Values from experiment

compound	linear thermal expansion coefficient (measured) [10⁻⁶/K]
SiO2 (amorphous, quartz glass, 273 to 373 K)	0.5
GaAs (300 K)	5.9
Mg1.38Fe0.62SiO4 (olivine, mean over high-temperature range, along c)	9.7
CaF2	19.2
ThS (cubic, 298 to 1273 K)	10.2
Mg (polycrystal, 73 K)	11
VC (face-centred cubic)	7.25
Cd(CN)2 (150 to 375 K)	-20.4
Zn (hexagonal, in the basal plane, 293 to 373 K)	14.1
Pr2NiO4 (Ruddlesden-Popper, oxygen-excess, 298 to 1223 K)	13.6
Si (at STP)	3
Ta2Be17 (mean, 80-2700 F, 300 to 1755 K)	15.7